[experimental] MnP4 (C2/c, 8L monoclinic, average, P atoms with three P neighbours, for P-P): bond length = 2.224 Å
[experimental] Mo2BC (Mo2BC type (oC16), for Mo-Mo): bond length = 2.93 Å
[experimental] MoS2 (CdX2 type (layered), for Mo-S): bond length = 2.42 Å
[experimental] Se(CN)2 (orthorhombic, for Se-C): bond length = 1.86 Å